{"formula": "W (Im-3m, bcc, 298 K)", "source": "experimental", "Poisson's ratio": 0.283}
{"formula": "Pb (polycrystal, fcc)", "source": "experimental", "Poisson's ratio": 0.409}
{"formula": "Al2O3 (polycrystal, commercial alumina fibre, representative value)", "source": "experimental", "Poisson's ratio": 0.2}
{"formula": "Mo (300 K)", "source": "experimental", "Poisson's ratio": 0.302}
{"formula": "Zn (polycrystal, hcp, 293 K)", "source": "experimental", "Poisson's ratio": 0.249}
{"formula": "PbS (galena, isotropic mean value for mineral)", "source": "experimental", "Poisson's ratio": 0.28}
{"formula": "Ba8Cu5Si18Ge23 (clathrate, 298 K)", "source": "experimental", "Poisson's ratio": 0.22}
{"formula": "TiO2 (polycrystal, tetragonal, polycrystal average from single-crystal data, 293 K)", "source": "experimental", "Poisson's ratio": 0.268}
{"formula": "Ti (293 K)", "source": "experimental", "Poisson's ratio": 0.321}
{"formula": "Au (polycrystal)", "source": "experimental", "Poisson's ratio": 0.423}
{"formula": "SiC (ceramic, alpha, sintered, >98 wt% SiC, bulk density 3.14-3.18 g/cm3, 1273 K)", "source": "experimental", "Poisson's ratio": 0.118}
{"formula": "Ti2O3 (R-3c, α-Al2O3 type, Hill average of single-crystal constants, 300 K)", "source": "experimental", "Poisson's ratio": 0.303}